Values from experiment

formula, source, unit cell
"Ti2Cu3 (P4/nmm, Ti2Cu3 type)", experimental, c = 14.024 Å
"Co3Sn2S2 (rhombohedral, 110 K)", experimental, c = 13.139 Å
Ag3Mg (disordered), experimental, a = 4.111 Å
"Li2Fe1.26Ti0.37O3.63 (Fm-3m, rock-salt (B1))", experimental, a = 4.142 Å